Measured properties

composition, source, thermal conductivity [W/(cm K)]
"SiO2 (amorphous, film, approximate value, 300 K)", experimental, 0.01
"Al2O3 (sapphire, 298.2 K)", experimental, 0.464
"Cu (Fm-3m, fcc)", experimental, 4.138
Y3Al5O12 (76 K), experimental, 0.862